Reported measurements

Experiments find that Cd (hexagonal, 298 K) has a density of 8.65 g/cm³.

Experiments find that Bi4TeS2 (R-3m, joséite) has a density of 8.23 g/cm³.

Experiments find that FeAl2O4 (Fd-3m, spinel) has a density of 4.21 g/cm³.

Experiments find that BaCO3 (given as specific gravity) has a density of 4.275 g/cm³.

Experiment gives PbAl2Si2O8 (triclinic lead feldspar) a density of 4.093 g/cm³.

Experiments find that Fe0.107Co0.101Ni0.787Mn0.005 has a density of 8.8 g/cm³.

Experiments find that Ca3Fe2(SiO4)3 (andradite garnet, natural gem mineral) has a density of 3.84 g/cm³.

Experiments find that Fe2O3 (ignited in air at 1100 C, slight iron excess) has a density of 5.211 g/cm³.

Experiments find that MgF2 (P42/mnm, sellaite) has a density of 3.13 g/cm³.

Experiment gives Al6Si2O13 a density of 3 g/cm³.

Experiment gives KNO3 (orthorhombic, relative density, 289 K) a density of 2.109 g/cm³.

Experiments find that Sr2SnS4 (orthorhombic, alternative orthorhombic cell) has a density of 3.66 g/cm³.